formula	unit cell (measured)
Tl2TeO3 (β)	a = 8.975 Å, b = 4.853 Å, c = 11.884 Å
Ba6Y2Al4O15 (monoclinic)	c = 7.84 Å